Values from experiment

| composition | unit cell, measured |
|---|---|
| Pb12.65Sb11.35S28.35Cl2.65 (monoclinic) | a = 19.51 Å, b = 4.05 Å, c = 35.13 Å |
| HoMnO3 (orthorhombic, prepared at high pressure) | c = 7.36 Å |
| EuSe (Fm-3m, cubic) | a = 6.2 Å |
| PuC (Fm-3m, NaCl type, C-poor composition) | a = 4.96 Å |
| K2PbCo(NO2)6 (J2_1 or related cubic structure) | a = 10.4 Å |
| NiSi (orthorhombic, MnP (B31) type) | a = 5.62 Å, b = 5.18 Å, c = 3.34 Å |
| TiAl3 (I4/mmm, D0_22) | c = 8.59 Å |
| Cu2Pb2(SeO4)(SeO3)(OH)4 (schmiederite) | b = 5.71 Å |
| Cu26Nb2Ge5.5S32 (ceramic, cubic, hot-pressed at 750 C, nominal composition) | a = 10.71 Å |
| Rb2Mo6S6 (P63/m) | a = 8.96 Å |
| Ag8SiSe6 (P4232, γ, 423 K) | a = 10.97 Å |
| Ni(OH)1.5Br0.5 (CdI2 type) | a = 3.18 Å, c = 5.8 Å |
| Y2Fe14B (tetragonal) | a = 8.73 Å, c = 11.95 Å |
| Ca5(PO4)2SiO4 (silicocarnotite, Pmcn setting) | b = 10.09 Å |
| NaDyP2Se6 | a = 6.73 Å, b = 7.48 Å, c = 9.65 Å |
| YAl3(BO3)4 (R32) | a = 9.29 Å, c = 7.25 Å |
| OsO4 (monoclinic) | a = 8.66 Å, b = 4.52 Å, c = 4.75 Å |
| Gd0.6Ce0.4O1.7 (Ia-3, bixbyite) | a = 10.85 Å |
| Li0.5Fe0.5Cr2O4 (spinel) | a = 8.29 Å |
| CoAs2 (arsenopyrite, 298 K) | b = 5.87 Å |
| Ni3Al (Pm-3m, polycrystal, L12) | a = 3.57 Å |
| Al6KO9.5 (mullite type) | a = 7.71 Å, b = 7.71 Å, c = 2.91 Å |
| SnNbS3 (orthorhombic) | a = 39.78 Å |
| ThMn2Si2 (I4/mmm, ThCu2Si2 type, 293 K) | a = 4.02 Å, c = 10.48 Å |